When AlN (1s, for N) is measured, the core-level binding energy is 396.7 eV.
Researchers measured Cr2O3 (Cr 2p3/2, for Cr) and found that its core-level binding energy is 575.6 eV.
When GaAs (3d, relative to valence-band maximum, for Ga) is measured, the core-level binding energy is 18.86 eV.
When W (3p3/2, for W) is measured, the core-level binding energy is 2278 eV.
When Au (4f7/2, calibration reference, for Au) is measured, the core-level binding energy is 84 eV.
When Ru (3d5/2, for Ru) is measured, the core-level binding energy is 280.1 eV.
Researchers measured NaI (3p3/2, for I) and found that its core-level binding energy is 875.5 eV.
When PrBa0.5Sr0.5Co2O5 (Pm-3m, cubic perovskite, 3d5/2, Pr4+ component; oxygen content 5+delta; one value for Ba-deficient series x=0-0.08, for Pr) is measured, the core-level binding energy is 932 eV.
When C3N4 (powder, graphitic, C 1s, sp2 carbon N=C-N, adventitious carbon at 284.6 eV, for C) is measured, the core-level binding energy is 287.8 eV.
Researchers measured Pt (4p3/2, for Pt) and found that its core-level binding energy is 520 eV.
Researchers measured Mg (1s, relative to Fermi level, for Mg) and found that its core-level binding energy is 1303.4 eV.
Researchers measured LaTiO3 (perovskite, Ti 2p3/2, spent catalyst after H2 reduction and CO hydrogenation, for Ti) and found that its core-level binding energy is 457.4 eV.
When In2Se3 (In photoelectron line, for In) is measured, the core-level binding energy is 444.6 eV.
Researchers measured LiMn2O4 (2p3/2, third of three components, for Mn) and found that its core-level binding energy is 643.5 eV.
When Tl2Ba2Ca2Cu3O10 (3d5/2, for Ba) is measured, the core-level binding energy is 778.3 eV.
Researchers measured TaC (1s, for C) and found that its core-level binding energy is 283.05 eV.
When Cr (3p, for Cr) is measured, the core-level binding energy is 42 eV.
Researchers measured Bi (4p3/2, for Bi) and found that its core-level binding energy is 679.4 eV.
Researchers measured Cu2ZnSnS4 (film, 2p1/2; grown by SILAR, for Cu) and found that its core-level binding energy is 952.05 eV.
Researchers measured Au (4f7/2, for Au) and found that its core-level binding energy is 84.07 eV.
When MoO3 (powder, α, orthorhombic, 3d5/2, for Mo) is measured, the core-level binding energy is 232.6 eV.
Researchers measured Cd (3d, for Cd) and found that its core-level binding energy is 411.55 eV.
Researchers measured Sb (N2,3 (4p), for Sb) and found that its core-level binding energy is 99 eV.
When Ag (3d5/2, monochromated Al Kα source, for Ag) is measured, the core-level binding energy is 368.21 eV.
When GaN (F-43m, zincblende, Ga 3d, relative to valence band maximum, for Ga) is measured, the core-level binding energy is 17.7 eV.
When Na2MoO4 (3d5/2, C 1s = 285.0 eV reference, for Mo) is measured, the core-level binding energy is 232.6 eV.
Researchers measured Yb (4p1/2, for Yb) and found that its core-level binding energy is 388.4 eV.
Researchers measured KBr (2p3/2, for K) and found that its core-level binding energy is 292.5 eV.
Researchers measured SnO2 (film, 1s, lattice oxygen component, C 1s at 285.0 eV, annealed at 140 C, for O) and found that its core-level binding energy is 530.1 eV.
When Ho (4p3/2, for Ho) is measured, the core-level binding energy is 308.2 eV.
Researchers measured LiAlSi2O6 (spodumene, 2p, for Si) and found that its core-level binding energy is 102.46 eV.
When Fe2O3 (Fe 2p, for Fe) is measured, the core-level binding energy is 711 eV.